Experimental results

formula & method & refractive index \\
\hline
Li2Si2O5 (at 589 nm, low-temperature form, least principal value) & experiment & 1.5 \\
Be4Si2O7(OH)2 (at 589 nm, bertrandite, least principal value) & experiment & 1.6 \\
ZrSiO4 (at 589 nm, zircon, blue and colorless gem, least principal value) & experiment & 1.9 \\
PbF2 (film, at 300 nm, substrate at 30 C) & experiment & 2 \\
PbCu3(VO4)2Cl2 (Ibam, at 589 nm, leningradite, middle principal value) & experiment & 2.3 \\
PbS (film, evaporated, infrared, beyond absorption edge at 3.0 um) & experiment & 4.2 \\
Tb22Fe67Co11 (amorphous, film, at 780 nm) & experiment & 3.2 \\
Cr5Si3 (film, at 619.9 nm, polycrystalline film) & experiment & 1.8 \\